compound, source, linear thermal expansion coefficient [10⁻⁶/K]
La0.8Sr0.2MnO3, measured, 11.7
"SiO2 (amorphous, 73 K)", measured, -0.6
"Y3Fe5O12 (polycrystal, garnet, 623 K)", measured, 11
"Zr2P2WO12 (ceramic, orthorhombic, no sintering additive, porous, about 73-76% dense, 298 to 1003 K)", measured, -2.325